Reported measurements

In the laboratory, CaAl2Si2O8 (anorthite, treated as monoclinic, 298 K) shows an elastic constant C13 of 50 GPa. In the laboratory, Al2O3 (corundum, 293 K) shows an elastic constant C13 of 111 GPa. In the laboratory, SiO2 (α-quartz, 293 K) shows an elastic constant C13 of 12 GPa. According to lab measurements, SmAlO3 (orthorhombic perovskite, orthorhombic axes, Pbnm setting) has an elastic constant C13 of 147 GPa. In the laboratory, NH4LiSO4 (295.15 K) shows an elastic constant C13 of 26.2 GPa. In the laboratory, ZnO (P63mc, wurtzite) shows an elastic constant C13 of 104.2 GPa. In the laboratory, CaMoO4 shows an elastic constant C13 of 44.6 GPa. According to lab measurements, Cd has an elastic constant C13 of 40.3 GPa.